{"formula": "Hg3Th (P63/mmc, Ni3Sn type)", "source": "experimental", "unit cell": "a = 6.716 Å, c = 4.902 Å"}
{"formula": "Na6FeS4 (P63mc)", "source": "experimental", "unit cell": "a = 8.95 Å, c = 6.91 Å"}
{"formula": "KSeH (Fm-3m, NaCl type, 453 K)", "source": "experimental", "unit cell": "a = 6.92 Å"}
{"formula": "P4N4Cl8 (cyclic tetramer)", "source": "experimental", "unit cell": "a = 10.82 Å, c = 5.95 Å"}